Values from experiment

As measured, InAs (F-43m, zincblende, valence band top to lowest valence level at zone centre) is found to have a valence band width of 12.3 eV.
VO2 (P42/mnm, rutile, metallic phase, whole occupied V 3d plus O 2p band below Fermi energy, approximate) was studied experimentally, and its valence band width equals 8.5 eV.
As measured, Mg (occupied conduction band, bottom to Fermi level) is found to have a valence band width of 6.1 eV.
As measured, Al (occupied bandwidth (Fermi energy)) is found to have a valence band width of 11.2 eV.
Si (Fd-3m, diamond, Γ1v to valence band maximum) was studied experimentally, and its valence band width equals 12.5 eV.
YBa2Cu3O7 was studied experimentally, and its valence band width equals 4.8 eV.
As measured, LaOBr (approximate value) is found to have a valence band width of 4.3 eV.
As measured, GaP (F-43m, zincblende) is found to have a valence band width of 13.2 eV.
InP was studied experimentally, and its valence band width equals 11 eV.
Na (occupied bandwidth (Fermi energy)) was studied experimentally, and its valence band width equals 2.5 eV.
As measured, InSb (Γ1 valence band bottom to valence band top) is found to have a valence band width of 11.2 eV.
SiO2 (full valence band width at half height) was studied experimentally, and its valence band width equals 10.4 eV.
As measured, GaAs (lowest valence band at zone centre to valence band maximum) is found to have a valence band width of 13.1 eV.